Measured properties

Task: give the experimental result for Mg1.8Fe0.2SiO4 (Pnma, olivine, 300 K).
Answer: shear modulus 78.1 GPa

Task: give the experimental result for Ge ((111) face, diamond, shear on (111) plane).
Answer: shear modulus 49.4 GPa

Q: What shear modulus has been measured for Gd (300 K)?
A: 22.2 GPa.

Task: give the experimental result for Mo (treated as isotropic solid).
Answer: shear modulus 123 GPa

Q: What shear modulus has been measured for Ni?
A: 74.5 GPa.

Q: What shear modulus has been measured for Mg9(SiO4)4(OH)2 (clinohumite, Hill average of single-crystal elastic constants)?
A: 73.09 GPa.

Q: What shear modulus has been measured for MgO (Fm-3m, polycrystal, periclase, 307.6 K)?
A: 127.3 GPa.

Task: give the experimental result for In.
Answer: shear modulus 3.73 GPa

Q: What shear modulus has been measured for Cu (polycrystal, from sound velocity and density)?
A: 44.9 GPa.

Task: give the experimental result for Si.
Answer: shear modulus 75 GPa

Task: give the experimental result for Ho (polycrystal, 298 K).
Answer: shear modulus 26 GPa

Task: give the experimental result for C (diamond, treated as isotropic solid).
Answer: shear modulus 536 GPa